Reported measurements

- BaS (298 K): formation enthalpy (measured) -116 kcal/mol